Measured properties

- Fe (commercial purity, typical value): resistivity (experimental) 9 μΩ cm